Pr (α, dhcp, 300 K) | experimental | Young's modulus 37.3 GPa